{"formula": "MgAl2O4 (spinel, 71.7 wt% Al2O3)", "source": "measured", "density [g/cm³]": 3.6}
{"formula": "KAlSi3O8 (C2/m, orthoclase, natural gem, specific gravity)", "source": "measured", "density [g/cm³]": 2.6}